Laboratory data

Q: What cohesive energy has been measured for Al (fcc)?
A: 3.42 eV per atom.

Q: What cohesive energy has been measured for RbI (Fm-3m, NaCl structure)?
A: 2.71 eV per atom.

Q: What cohesive energy has been measured for Al (corrected to 0 K, 0 K)?
A: 3.39 eV per atom.

Task: give the experimental result for Cd (heat of atomization).
Answer: cohesive energy 1.18 eV per atom